In the laboratory, TlTe (I4/mcm, tetragonal) shows a melting point of 603 K.